formula & method & density [g/cm³] \\
\hline
Ca2Al(SiAlO7) (P-421m, gehlenite) & experiment & 3 \\
La5B4N9 (orthorhombic) & experiment & 6 \\
ZnGa2Te4 (defect chalcopyrite, structure type marked uncertain) & experiment & 5.67 \\
OsO2 (P42/mnm, rutile) & experiment & 11.4 \\
Ti (polycrystal, hot-pressed powder, 100% dense) & experiment & 4.5 \\
Fe3Al2(SiO4)3 (Ia-3d, almandine (garnet)) & experiment & 4.2 \\
NaClO4(H2O) & experiment & 2 \\
NiCl2(H2O)2 (C2/m) & experiment & 2.622 \\
ZrSiO4 (zircon, alpha (non-metamict) form) & experiment & 4.7 \\
(H3O)2(UO2)2V2O8(H2O)3.6 (vanuranylite) & experiment & 3.64 \\
NOBF4 (orthorhombic, 298 K) & experiment & 2.185 \\
TaP2 (NbAs2 type) & experiment & 8.41 \\
KAlSi3O8 (C2/m, orthoclase, from X-ray cell) & experiment & 2.571 \\
I (orthorhombic, 298 K) & experiment & 4.9 \\
EuS (cubic) & experiment & 5.74 \\
RhPSe (pyrite type, ordered, 298 K) & experiment & 7.26 \\